BaHg
Band gap: 0 eV

Na2Ba6Si46
Band gap: 0 eV